Experimental results

Task: give the experimental result for NaAlSi3O8 (self-diffusion, for Na, 473 to 873 K).
Answer: activation energy of diffusion 19 kcal/mol

Q: What activation energy of diffusion has been measured for Ti0.957Fe0.043 (β, composition given as Ti-5wt%Fe, for Fe)?
A: 39.6 kcal/mol.

Task: give the experimental result for Zr (β, chemical diffusion, for Sn, 1373 to 1573 K).
Answer: activation energy of diffusion 36 kcal/mol

Task: give the experimental result for Th (polycrystal, α, for Pa, 963 to 1183 K).
Answer: activation energy of diffusion 74.7 kcal/mol

Q: What activation energy of diffusion has been measured for Th (polycrystal, β, for Co)?
A: 15.6 kcal/mol.

Task: give the experimental result for Nb (polycrystal, for Co, 1823 to 2303 K).
Answer: activation energy of diffusion 70.5 kcal/mol

Q: What activation energy of diffusion has been measured for Au0.525Cd0.475 (198Au tracer, for Au, 627 to 873 K)?
A: 28.1 kcal/mol.

Task: give the experimental result for NaAl11O17 (β-alumina, for Na).
Answer: activation energy of diffusion 3.81 kcal/mol

Task: give the experimental result for Fe0.735Ni0.25Mo0.015 (for Fe, 1273 to 1473 K).
Answer: activation energy of diffusion 77.5 kcal/mol

Q: What activation energy of diffusion has been measured for Ti (polycrystal, beta, high-energy term of two-exponential fit, for Nb, 1273 to 1873 K)?
A: 73 kcal/mol.

Task: give the experimental result for Pb0.9997Au0.0003 (for Pb).
Answer: activation energy of diffusion 28 kcal/mol

Q: What activation energy of diffusion has been measured for Fe (Im-3m, polycrystal, δ, for Co, 1701 to 1794 K)?
A: 61.4 kcal/mol.